Reported measurements

composition & method & hyperfine field [T] \\
\hline
Fe2O3 (maghemite, octahedral B site, well crystallized, for Fe, 4 K) & experiment & 53.1 \\
Y3Fe5O12 (Ia-3d, garnet, octahedral a site, for Fe, 85 K) & experiment & 53.5 \\